- LiAlSi2O6 (spodumene, 298 K): elastic constant C25 (measured) -26.7 GPa
- KAlSi3O8 (microcline, treated as monoclinic, 298 K): elastic constant C25 (measured) -12 GPa
- Ga2O3 (β, 298 K): elastic constant C25 (measured) 2 GPa